Researchers measured Ba8.01Ga16.61Si28.93 (3.2e+21 carriers per cm³, type I clathrate, 298 K) and found that its electron mobility is 3.55 cm²/(V s). When Si (1e+16 carriers per cm³, majority carriers, n-type Czochralski, dopant-compensated) is measured, the electron mobility is 595 cm²/(V s). Researchers measured PbTe (6e+17 carriers per cm³, n-type, Hall, 4.2 K) and found that its electron mobility is 4000000 cm²/(V s). When SnS2 (CdI2 type) is measured, the electron mobility is 50 cm²/(V s).